RhMo is a metal, with no gap. The gap of InMo₆Se₈ is 0 eV, as it is metallic. Mo₃Os is a metallic conductor, and has no gap. Take the gap of MoO₃ to be 3.0 eV.